Values from experiment

| formula | optical gap [eV], experimental |
|---|---|
| Na0.891K0.009Ba0.1Nb0.9Ti0.1O3 (ceramic, UV-visible) | 3.45 |
| Si (amorphous, film, hydrogenated a-Si:H, remote PECVD, sqrt(eps2) extrapolation, real-time spectroscopic ellipsometry, 523 K) | 1.55 |
| ZnO (direct transition, doped with 3 mol% Ga, UV-Vis absorption edge) | 3.13 |
| Cr2O3 (film, direct, sputtered at 150 °C, annealed at 500 °C, UV-vis absorption) | 3.05 |
| AgCl (optical, 300 K) | 3.0 |
| GaSb (approximate, 298 K) | 0.71 |
| SnO2 (film, direct-allowed plot, 96 nm film on quartz, UV-VIS Tauc plot) | 3.38 |
| GaAs (amorphous, approximate) | 1.1 |